[experimental] ZnO (P63mc, wurtzite, donor, bond-centred interstitial, liquid-helium temperature, for H): defect level below the conduction band = 53 meV
[experimental] TiO2 (shallow donor, for H): defect level below the conduction band = 20 meV
[experimental] ZnO (P63mc, wurtzite, shallow donor, Zn site, for Ga, 4.2 K): defect level below the conduction band = 54.6 meV
[experimental] Si (substitutional donor, +/0, for Bi): defect level below the conduction band = 70.6 meV
[experimental] SiC (P63mc, 6H, donor, cubic k2 site, for N): defect level below the conduction band = 142.4 meV
[experimental] GaAs (EL2 donor, 0/+ level, liquid helium temperature, for EL2): defect level below the conduction band = 742.5 meV
[experimental] GaP (donor, Ga site, thermal, extrapolated to infinite dilution, for Si): defect level below the conduction band = 83.4 meV
[experimental] SiC (F-43m, 3C, donor, shallowest site, for N): defect level below the conduction band = 50 meV
[experimental] SiC (F-43m, zincblende, donor, C site, for N): defect level below the conduction band = 54 meV
[experimental] ZnO (donor, dilute limit, for Ga): defect level below the conduction band = 55 meV
[experimental] SiC (R3m, 15R, donor, level D2, for N): defect level below the conduction band = 111 meV
[experimental] GaAs (donor, for C): defect level below the conduction band = 5.91 meV
[experimental] SiC (6H, donor, C site, probably the two cubic sites, for N): defect level below the conduction band = 125 meV
[experimental] SiC (6H, donor, cubic site, for P): defect level below the conduction band = 110 meV
[experimental] Si (donor, optical ionisation energy, for Sb): defect level below the conduction band = 42.74 meV
[experimental] Si (donor, ground state 1S (lowest valley-orbit level), for P): defect level below the conduction band = 45.5 meV